Experimental results

- Cu (Fm-3m, fcc, for Au): diffusion prefactor D0 (measured) 0.69 cm²/s
- Ge (effective, interstitial Cu, dislocation-rich crystal, for Cu): diffusion prefactor D0 (measured) 7.8e-05 cm²/s
- NiO (for Ni, 1273 to 1743 K): diffusion prefactor D0 (measured) 0.00183 cm²/s
- Ta2C (for C, 2373 to 2923 K): diffusion prefactor D0 (measured) 1000 cm²/s
- Ti (α, for N, 1623 to 1973 K): diffusion prefactor D0 (measured) 0.2 cm²/s
- NaAlSi3O8 (for O, 873 to 1073 K): diffusion prefactor D0 (measured) 2.5e-05 cm²/s
- KCl (for Rb, 880 to 1036 K): diffusion prefactor D0 (measured) 26.8 cm²/s
- UO2 (lattice diffusion, for U): diffusion prefactor D0 (measured) 6.8e-05 cm²/s
- V (polycrystal, for C, 333 to 438 K): diffusion prefactor D0 (measured) 0.0045 cm²/s
- Mg (hexagonal, for Mg, along c): diffusion prefactor D0 (measured) 1.78 cm²/s
- U (polycrystal, γ, for Cr, 1070 to 1310 K): diffusion prefactor D0 (measured) 0.00537 cm²/s
- Ta (α, for D, 293 to 423 K): diffusion prefactor D0 (measured) 0.00049 cm²/s
- Si (for Ga, 1473 to 1523 K): diffusion prefactor D0 (measured) 6.3 cm²/s
- Fe (Fm-3m, austenite, 0-0.7 at% Ti, for Ti, 1348 to 1498 K): diffusion prefactor D0 (measured) 0.15 cm²/s
- Fe0.99998Pb0.00002 (for Fe, 1023 to 1163 K): diffusion prefactor D0 (measured) 2.45 cm²/s
- Mg (P63/mmc, hcp (A3), for Mg, along c, 775 to 906 K): diffusion prefactor D0 (measured) 1.78 cm²/s
- LiF (lattice diffusion, for F): diffusion prefactor D0 (measured) 64 cm²/s
- Ni (above Curie point, for D, 623 to 873 K): diffusion prefactor D0 (measured) 0.00299 cm²/s
- Ni (polycrystal, for Co, 1123 to 1643 K): diffusion prefactor D0 (measured) 0.59 cm²/s
- UO2 (polycrystal, for Pa, 1473 to 1773 K): diffusion prefactor D0 (measured) 2.5 cm²/s
- Cu (Fm-3m, fcc, for Cu): diffusion prefactor D0 (measured) 0.13 cm²/s
- Ge (pure, compiled from three investigations, for Ge): diffusion prefactor D0 (measured) 10.8 cm²/s
- Nb2O5 (for O, 1123 to 1473 K): diffusion prefactor D0 (measured) 0.0172 cm²/s
- FeOOH (α, for H, 309 to 367 K): diffusion prefactor D0 (measured) 6.5e-13 cm²/s
- Se (hexagonal, for Se, along c, 425 to 488 K): diffusion prefactor D0 (measured) 0.2 cm²/s
- Ge (for P): diffusion prefactor D0 (measured) 12.3 cm²/s
- Cu (chemical diffusion, dilute solute, for O, 873 to 1223 K): diffusion prefactor D0 (measured) 0.0748 cm²/s
- PbSiO3 (for Pb): diffusion prefactor D0 (measured) 85 cm²/s
- ZrO2 (monoclinic, self-diffusion, pO2 0.5 atm, for O, 1148 to 1323 K): diffusion prefactor D0 (measured) 0.000136 cm²/s
- Al2O3 (for Pu, 1473 to 1723 K): diffusion prefactor D0 (measured) 1.54e+08 cm²/s
- Th (α, for H, 573 to 1173 K): diffusion prefactor D0 (measured) 0.00292 cm²/s
- Nb (for Ti, 1267 to 1765 K): diffusion prefactor D0 (measured) 0.099 cm²/s